Reported measurements

In the laboratory, Al(OH)3 (hydrargillite) shows a formation enthalpy of -1293 kJ/mol.
In the laboratory, Na2WO4 (cubic, 298 K) shows a formation enthalpy of -1541.8 kJ/mol.
In the laboratory, N2H5NO3 (solid) shows a formation enthalpy of -238 kJ/mol.
In the laboratory, Fe0.95O (cubic, 298 K) shows a formation enthalpy of -266.9 kJ/mol.
In the laboratory, InSb (F-43m, zincblende, 298 K) shows a formation enthalpy of -29.3 kJ/mol.
In the laboratory, Sr(IO3)2(H2O)6 (298 K) shows a formation enthalpy of -2789.9 kJ/mol.
According to lab measurements, Ca4Al2(OH)14(H2O)6 (298 K) has a formation enthalpy of -8300.2 kJ/mol.
In the laboratory, NaI (298 K) shows a formation enthalpy of -295.6 kJ/mol.
According to lab measurements, CuFe2O4 (298 K) has a formation enthalpy of -966.5 kJ/mol.
According to lab measurements, CoI2 (hexagonal, 298 K) has a formation enthalpy of -85.8 kJ/mol.
In the laboratory, CuS (298 K) shows a formation enthalpy of -53.1 kJ/mol.
According to lab measurements, SiO2 (amorphous, derived from solubility measurements, 298 K) has a formation enthalpy of -897.8 kJ/mol.
According to lab measurements, Tb(NO3)3(H2O)6 (monoclinic) has a formation enthalpy of -3044 kJ/mol.
According to lab measurements, FeB (298 K) has a formation enthalpy of -71.13 kJ/mol.
According to lab measurements, KNO3 (niter, 298 K) has a formation enthalpy of -494.5 kJ/mol.
According to lab measurements, K2TiO3 has a formation enthalpy of -1610 kJ/mol.